{"formula": "W (297 K)", "source": "measured", "elastic constant C12 [GPa]": 204.37}
{"formula": "LiIn (293 K)", "source": "measured", "elastic constant C12 [GPa]": 41.69}
{"formula": "KCl (cubic, 298 K)", "source": "measured", "elastic constant C12 [GPa]": 6.9}
{"formula": "Fe2SiO4 (fayalite, 500 K)", "source": "measured", "elastic constant C12 [GPa]": 91.1}
{"formula": "SiO2 (α-quartz, 298 K)", "source": "measured", "elastic constant C12 [GPa]": 7.04}
{"formula": "UO2 (298 K)", "source": "measured", "elastic constant C12 [GPa]": 121}
{"formula": "TiC (298 K)", "source": "measured", "elastic constant C12 [GPa]": 106}
{"formula": "Mn2SiO4 (olivine, 298 K)", "source": "measured", "elastic constant C12 [GPa]": 87}